Experimental results

As measured, Si (n-type, with Au, 300 K) is found to have a Schottky barrier for electrons of 0.8 eV.

Si ((100) face, n-type, 2e15 cm-3, with Au, 77 K) was studied experimentally, and its Schottky barrier for electrons equals 0.82 eV.

As measured, Si ((111) face, laterally homogeneous, image-force corrected, with Pt) is found to have a Schottky barrier for electrons of 0.88 eV.

As measured, ZnO (film, (11-20) face, with Ag, 298 K) is found to have a Schottky barrier for electrons of 0.92 eV.

GaAs (with YbAs) was studied experimentally, and its Schottky barrier for electrons equals 0.89 eV.

SiC (P63mc, 4H, Si-face, hydrogen-terminated before metallization, with Ni) was studied experimentally, and its Schottky barrier for electrons equals 1.69 eV.

As measured, GaAs (n-type, with Pd) is found to have a Schottky barrier for electrons of 0.91 eV.

As measured, GaAs (n-type, As-stabilized c(2x8) surface, no Ga interlayer, with Al) is found to have a Schottky barrier for electrons of 0.75 eV.

SiC (P63mc, (0001) face, 6H, n-type, Si face, with Pd, 300 K) was studied experimentally, and its Schottky barrier for electrons equals 1.11 eV.

ZnO (organic clean, air exposed; ideality factor 1.0, with Ag) was studied experimentally, and its Schottky barrier for electrons equals 0.74 eV.

Si (n-type Si, tetragonal MoSi2 film, with MoSi2) was studied experimentally, and its Schottky barrier for electrons equals 0.55 eV.

TiO2 (film, approximate, air pressure lowered to 40 mbar, with Au) was studied experimentally, and its Schottky barrier for electrons equals 1 eV.

As measured, GaN (approximate, n-type, vertical Schottky diode, with Ni) is found to have a Schottky barrier for electrons of 1 eV.

As measured, SiC (P63mc, (0001) face, 4H, as deposited, with Ti) is found to have a Schottky barrier for electrons of 1.1 eV.

SiC (film, 4H, n-type epilayer, typical value, ideality factor above 1, with Ni, 298 K) was studied experimentally, and its Schottky barrier for electrons equals 1.3 eV.

ZnO (Ag/ZnO/Al diode, ideality factor 3.75, with Ag) was studied experimentally, and its Schottky barrier for electrons equals 0.67 eV.